Experimental results

As measured, TiS2 (Ti 2p3/2, for Ti) is found to have a core-level binding energy of 456.5 eV.

CdO (O 1s, sputter-cleaned, for O) was studied experimentally, and its core-level binding energy equals 529.2 eV.

As measured, NaN3 (N 1s, for N) is found to have a core-level binding energy of 398.6 eV.

Si (2p, Si substrate seen through etched hafnium silicate film, for Si) was studied experimentally, and its core-level binding energy equals 99.35 eV.

NaBiO3 (4f7/2, for Bi) was studied experimentally, and its core-level binding energy equals 159.3 eV.

Hf (N5, for Hf) was studied experimentally, and its core-level binding energy equals 214 eV.

As measured, AlF1.9(OH)1.1(H2O)1 (powder, pyrochlore, F 1s, main component, charge reference C 1s 285 eV, for F) is found to have a core-level binding energy of 687.1 eV.

Ga (2p1/2, for Ga) was studied experimentally, and its core-level binding energy equals 1143.6 eV.

As measured, MoS2 (P63/mmc, film, 2H, S 2s, for S) is found to have a core-level binding energy of 227 eV.

Rb (2p1/2, for Rb) was studied experimentally, and its core-level binding energy equals 1864 eV.

TaC0.79 (disordered, 4f5/2, for Ta) was studied experimentally, and its core-level binding energy equals 25 eV.

As measured, In2O3 (film, 3d3/2, in thermal oxide layer on CuInSe2, for In) is found to have a core-level binding energy of 452.2 eV.

As measured, S (2p1/2, C 1s at 284.5 eV, for S) is found to have a core-level binding energy of 165.2 eV.

ZnS (F-43m, powder, sphalerite, 2p1/2, purified natural mineral, for S) was studied experimentally, and its core-level binding energy equals 163.1 eV.

SiO2 (2p3/2, for Si) was studied experimentally, and its core-level binding energy equals 103.4 eV.

LiCl (2p1/2, for Cl) was studied experimentally, and its core-level binding energy equals 200.5 eV.

As measured, GeS2 (amorphous, S 2p, glassy powder, for S) is found to have a core-level binding energy of 163.2 eV.

As measured, SiO2 (powder, quartz, 2p, referenced to adventitious C 1s 284.8 eV, for Si) is found to have a core-level binding energy of 102.8 eV.

As measured, V (L1 (2s), relative to Fermi level, for V) is found to have a core-level binding energy of 625.8 eV.

PbO (4f7/2, for Pb) was studied experimentally, and its core-level binding energy equals 138.3 eV.

As measured, ReO2 (film, 4f5/2, fitted component at annealed Cu(Re)/SiO2 interface, for Re) is found to have a core-level binding energy of 44.5 eV.

Ag0.49Au0.51 (4d3/2, for Au) was studied experimentally, and its core-level binding energy equals 353.1 eV.

Pd (film, 3d5/2, bulk component, Ag overlayer, mean over anneals, for Pd) was studied experimentally, and its core-level binding energy equals 335.55 eV.

Fe3O4 (powder, O 1s, lattice oxygen, commercial powder, surface partly oxidised, for O) was studied experimentally, and its core-level binding energy equals 529.7 eV.